Values from experiment

## SrTiO3 (77 K)
Experimental results
static permittivity: 1900

## AgInTe2 (I-42d, chalcopyrite, along c)
Experimental results
static permittivity: 7.68

## HgS (cinnabar, from infrared measurement, in the basal plane, 298 K)
Experimental results
static permittivity: 18

## Y2BaCuO5 (Pnma, ceramic, microwave frequency)
Experimental results
static permittivity: 9.4

## Mg0.95Co0.05TiO3 (film, at 10 GHz, maximum obtained, RF sputtered)
Experimental results
static permittivity: 17.3

## Al2O3 (film, 50 nm ALD film on 4H-SiC, RCA1 and HF pre-clean, annealed 500 C, 298 K)
Experimental results
static permittivity: 10.2

## Ge (n-type)
Experimental results
static permittivity: 16

## Hg2Cl2 (calomel, in the basal plane, 298 K)
Experimental results
static permittivity: 14

## BaTiO3 (small AC field, approximate, along c, 298 K)
Experimental results
static permittivity: 160

## C60 (pristine)
Experimental results
static permittivity: 4.4

## HfO2 (tetragonal)
Experimental results
static permittivity: 35

## BaTi0.5Ga0.25Nb0.25O3 (ceramic, at microwave frequency)
Experimental results
static permittivity: 86